Measured properties

## MnWO4 (tensor component 33, at 5-500 kHz, along c, 298 K)
Lab-measured results
static permittivity: 16.5